Experimental results

As measured, Na0.76K0.04Ba0.2Nb0.8Ti0.2O3 (ceramic, cubic, for Nb-O) is found to have a bond length of 1.9813 Å.